Measured properties

| formula | diffusion prefactor D0 [cm²/s], measured |
|---|---|
| Al (approximate value, for Cu) | 0.084 |
| NiO (for Ni, 1573 to 1973 K) | 0.000801 |
| Fe (Im-3m, polycrystal, α, for W, 973 to 1058 K) | 380 |
| La (polycrystal, β, for Au, 873 to 1073 K) | 0.022 |